compound	core-level binding energy (experimental) [eV]
NaF (1s, C 1s = 285.0 eV reference, for Na)	1071.6
Si ((001) face, 7.5e+14 carriers per cm³, 2p3/2, p-type, water-saturated 2x1 surface, includes surface band bending, for Si)	99.26
KI (3p, for K)	18
Pt0.6Au0.4 (4f7/2, for Pt)	70.6